Experimental results

When KHCO3 (at 589 nm, greatest principal value) is measured, the refractive index is 1.573.